Laboratory data

According to lab measurements, LiTaO3 (at 633 nm, r51, high frequency (clamped)) has a Pockels coefficient of 20 pm/V.
According to lab measurements, CuCl (at 633 nm, cubic, r41, low frequency (unclamped)) has a Pockels coefficient of 3.6 pm/V.
According to lab measurements, LiNbO3 (at 632.8 nm, r22, unclamped, congruent Li/Nb=0.972) has a Pockels coefficient of 6.6 pm/V.
According to lab measurements, KH2AsO4 (at 550 nm, r63, unclamped (DC voltage)) has a Pockels coefficient of 10.9 pm/V.
In the laboratory, SiO2 (at 630 nm, quartz, r11) shows a Pockels coefficient of 0.174 pm/V.
According to lab measurements, Ba2NaNb5O15 (at 633 nm, orthorhombic, r13, low frequency (unclamped)) has a Pockels coefficient of 15 pm/V.
In the laboratory, BaTiO3 (tetragonal, r33, unclamped, top-seeded solution grown) shows a Pockels coefficient of 97 pm/V.
According to lab measurements, GaAs (at 10600 nm, r41, unclamped, magnitude only) has a Pockels coefficient of 1.6 pm/V.
According to lab measurements, SiO2 (at 633 nm, α-quartz, r41, unclamped, absolute value) has a Pockels coefficient of 0.2 pm/V.
In the laboratory, BaTiO3 (at 632.8 nm, tetragonal 4mm, r42, clamped) shows a Pockels coefficient of 820 pm/V.
According to lab measurements, LiTaO3 (ferroelectric, 3m, r13, clamped) has a Pockels coefficient of 7.9 pm/V.
In the laboratory, LiNbO3 (at 632.8 nm, 3m, r51, unclamped, congruent Li/Nb=0.972) shows a Pockels coefficient of 34 pm/V.
In the laboratory, BaTiO3 (point group 4mm, r13, clamped) shows a Pockels coefficient of 8 pm/V.
In the laboratory, BaB2O4 (at 633 nm, β, r22, unclamped, absolute value) shows a Pockels coefficient of 2.7 pm/V.
According to lab measurements, BaB2O4 (β, effective r_c = r33 - (no/ne)^3 r13, unclamped, magnitude only) has a Pockels coefficient of 0.17 pm/V.
In the laboratory, NH4H2PO4 (at 546.1 nm, r63, 293 K) shows a Pockels coefficient of 8.5 pm/V.